Laboratory data

Experiments find that Fe (polycrystal, polycrystalline average) has a Poisson's ratio of 0.3.
Experiment gives Zn a Poisson's ratio of 0.23.
Experiment gives BN (F-43m, zincblende) a Poisson's ratio of 0.11.
Experiments find that KAlSi3O8 (orthoclase, natural mineral) has a Poisson's ratio of 0.29.
Experiments find that Be (polycrystal, O-30H grade, slight BeO content) has a Poisson's ratio of 0.08.
Experiment gives TiC (298 K) a Poisson's ratio of 0.18.
Experiment gives H2O (ice, typical rounded value, mostly static laboratory tests) a Poisson's ratio of 0.33.
Experiments find that Al (Fm-3m, fcc) has a Poisson's ratio of 0.33.
Experiment gives Pb (Fm-3m, polycrystal, fcc, derived from measured elastic moduli) a Poisson's ratio of 0.44.
Experiment gives C (diamond, standard value for indenter tip) a Poisson's ratio of 0.07.
Experiment gives Pb (polycrystal, rolled) a Poisson's ratio of 0.43.
Experiments find that NaCl (Fm-3m, halite) has a Poisson's ratio of 0.252.
Experiment gives Cu0.706Zn0.294 (polycrystal, 70-30 brass, nominal composition) a Poisson's ratio of 0.331.
Experiment gives La (Fm-3m, polycrystal, fcc, derived from measured elastic moduli) a Poisson's ratio of 0.28.
Experiment gives SiO2 (amorphous, film, dual ion beam sputtered) a Poisson's ratio of 0.11.
Experiment gives Mg1.8Fe0.2SiO4 (olivine, isotropic, derived from measured elastic moduli, 1400 K) a Poisson's ratio of 0.259.
Experiment gives KMnF3 (Pm-3m, cubic perovskite, Hill average of single-crystal elastic constants, 298 K) a Poisson's ratio of 0.294.
Experiments find that In (tetragonal) has a Poisson's ratio of 0.4498.
Experiments find that SiC (film, 773 K) has a Poisson's ratio of 0.159.
Experiments find that BaTiO3 (ceramic, density 5.5 g/cm3) has a Poisson's ratio of 0.31.
Experiments find that KCl (Fm-3m, sylvite) has a Poisson's ratio of 0.27.
Experiments find that W (bcc, tension along [100], derived from measured elastic constants, along [100], 298 K) has a Poisson's ratio of 0.28.
Experiment gives Si3N4 (amorphous, film) a Poisson's ratio of 0.23.
Experiment gives Al2SiO5 (Pnma, sillimanite, Hill average from single-crystal elastic constants, 298 K) a Poisson's ratio of 0.271.